| compound | melting point [°C], measured |
|---|---|
| FeCl2 (lawrencite) | 677 |
| NiCl2 (R-3m, CdCl2 type) | 1009 |
| Na2CO3(H2O)10 (incongruent, melts in its own crystal water) | 32 |
| NiI2 (hexagonal) | 800 |
| BaCaCl4 (incongruent) | 616 |
| ZrC (Fm-3m, NaCl type) | 3427 |
| MoI2 | 700 |
| ReCl5 | 278 |
| Rb2ThF6 | 862 |
| Ag3Sn (incongruent, partial melting to zeta + liquid) | 480 |
| Fe2O3 (hematite) | 1550 |
| WO3 | 1472 |